## CdS (donor, ionization of Cr2+, approximate, for Cr)
Experimental results
defect level below the conduction band: 1.5 eV

## Si (for Mg)
Experimental results
defect level below the conduction band: 0.12 eV

## Ge (Fd-3m, diamond, donor, for Sb)
Experimental results
defect level below the conduction band: 0.01 eV

## Ge (second acceptor level, substitutional, for Au)
Experimental results
defect level below the conduction band: 0.2 eV

## CaAl2O4 (3+ ground state, optical photoionization threshold, for Tb, 298 K)
Experimental results
defect level below the conduction band: 4.8 eV

## Bi12SiO20 (level when occupied by an electron; assignment from absorption shoulder, for Si vacancy, 298 K)
Experimental results
defect level below the conduction band: 2.6 eV

## CdTe (donor, Cl on Te site, Cl-implanted, for Cl)
Experimental results
defect level below the conduction band: 0.014 eV

## GaP (F-43m, zincblende, donor, Ga site, for Si)
Experimental results
defect level below the conduction band: 0.082 eV